Measured properties

## S (atomization enthalpy at 0 K, 0 K)
Lab-measured results
cohesive energy: 276 kJ/mol